Laboratory data

[measured] InP (approximate value): band gap = 1.35 eV
[measured] ZnSe (intrinsic): band gap = 2.82 eV
[measured] Ag3.97Ba4Si2Te9 (orthorhombic): band gap = 0.89 eV
[measured] ZnTe (direct): band gap = 2.27 eV
[measured] AlN: band gap = 6.42 eV
[measured] Ag0.5Pb1.75GeSeS3 (cubic, n-type, 298 K): band gap = 1.9 eV
[measured] PbS (Fm-3m, rock-salt, direct, at L point, 0 K): band gap = 0.29 eV
[measured] CsCdGdSe3 ((001) face, orthorhombic): band gap = 2.54 eV
[measured] GaN (wurtzite): band gap = 3.44 eV
[measured] Ca2Ga2GeOS6 (tetragonal): band gap = 3.15 eV
[measured] BP (sphalerite, approximate, 298 K): band gap = 2.1 eV
[measured] Ga0.04In0.96As (direct, n = 1e17 to 4e17 cm-3, optical absorption and luminescence, 77 K): band gap = 0.43 eV
[measured] Bi2Se3 (indirect, bulk, approximate): band gap = 0.3 eV
[measured] CdS (film, hexagonal, evaporated film, Faraday rotation, 300 K): band gap = 2.53 eV
[measured] CdS (crystalline): band gap = 2.3 eV
[measured] CuAlS2 (I-42d, chalcopyrite, direct, approximate): band gap = 3.5 eV